Experimental results

PbS (maximum, excess S over stoichiometry, for S, 1113 K) by measurement -> solid solubility 6.8e+18 per cm³
Ge (maximum, for Mn) by measurement -> solid solubility 1e+16 per cm³